formula	hole mobility (experimental) [m²/(V s)]
InP (pure, 300 K)	0.015
Ge (lattice-limited, impurity-free crystal, 300 K)	0.18
PbS (Fm-3m, NaCl type, approximate value, 300 K)	0.1
Si (300 K)	0.048
Ge (Fd-3m, diamond, 77 K)	4.2
Bi (in the basal plane, 80 K)	12
InP (zincblende, 298 K)	0.015